Experimental results

Q: What unit cell has been measured for YbRh2Si2 (I4/mmm, ThCr2Si2 type)?
A: a = 4 Å.

Q: What unit cell has been measured for TmPtGe2 (YIrGe2 type)?
A: a = 4.263 Å, b = 16.2 Å, c = 8.657 Å.

Q: What unit cell has been measured for Na2ScGeO4(OH) (P21ab setting)?
A: a = 12.34 Å, b = 13.78 Å, c = 5.53 Å.

Q: What unit cell has been measured for La0.8Sr0.2FeO3 (powder, orthorhombic perovskite)?
A: a = 5.531 Å, b = 7.832 Å, c = 5.539 Å.